Measured properties

[measured] TiO2 (P42/mnm, ceramic, rutile, commercial ceramic): linear thermal expansion coefficient = 8.3 10⁻⁶/K
[measured] LaCo0.8Fe0.1Ni0.1O3 (in air, oxygen-deficient (O3-delta), 1073 to 1273 K): linear thermal expansion coefficient = 20.8 10⁻⁶/K